compound & method & standard entropy [J/(mol K)] \\
\hline
HgS (cinnabar, 298 K) & experiment & 82 \\